Experimental results

CuFe2O4 (Fd-3m, spinel, 0 K) | lab-measured | saturation moment per atom 0.186 μB
CrBr3 (R-3, BiI3 type) | lab-measured | saturation moment per atom 0.75 μB
Co2FeSi (Fm-3m, L2_1 Heusler) | lab-measured | saturation moment per atom 1.5 μB
MgRhFeO4 (Fd-3m, polycrystal, spinel) | lab-measured | saturation moment per atom 0.109 μB
YFe2 | lab-measured | saturation moment per atom 0.97 μB
CoFe (0 K) | lab-measured | saturation moment per atom 2.5 μB
Ni0.548Pd0.452 | lab-measured | saturation moment per atom 0.57 μB
CrTi3S6 (saturation moment, per intercalated metal atom) | lab-measured | saturation moment per atom 0.073 μB